Laboratory data

When Tl is measured, the Seebeck coefficient is 0.8 μV/K.
Researchers measured Pt (200 K) and found that its Seebeck coefficient is -1.27 μV/K.